CuSO4(H2O)5 (triclinic, 298 K) | lab-measured | standard entropy 301.2 J/(mol K)
LiF (298.15 K) | lab-measured | standard entropy 35.98 J/(mol K)
Al2Si2O5(OH)4 (halloysite, 298.15 K) | lab-measured | standard entropy 203 J/(mol K)
Sr2Nb10O27 (298.15 K) | lab-measured | standard entropy 759.7 J/(mol K)
KMgCl3(H2O)6 (carnallite, 298.15 K) | lab-measured | standard entropy 461.6 J/(mol K)
ZrF4 (monoclinic, 298 K) | lab-measured | standard entropy 104.6 J/(mol K)
MgBr2 (298 K) | lab-measured | standard entropy 117.2 J/(mol K)
SrAl2O4 (298 K) | lab-measured | standard entropy 108.8 J/(mol K)
HgSe (α, second-law value from vapour pressure, 298.15 K) | lab-measured | standard entropy 103.3 J/(mol K)
KMg3(AlSi3O10)(OH)2 (phlogopite, 298.15 K) | lab-measured | standard entropy 315.9 J/(mol K)
Mo2S3 (from regression of equilibrium data, not low-temperature calorimetry, 298.15 K) | lab-measured | standard entropy 114.98 J/(mol K)
Na2UO4 (α, 298 K) | lab-measured | standard entropy 166.02 J/(mol K)
Mg(ClO4)2(H2O)6 (298 K) | lab-measured | standard entropy 520.6 J/(mol K)
KMg3AlSi3O10F2 (298.15 K) | lab-measured | standard entropy 336.3 J/(mol K)
NaBO2 (298 K) | lab-measured | standard entropy 73.5 J/(mol K)
HBO2 (β, 298 K) | lab-measured | standard entropy 38 J/(mol K)